As measured, Cu (polycrystal, 99.90% pure, annealed wire) is found to have a density of 8.9 g/cm³.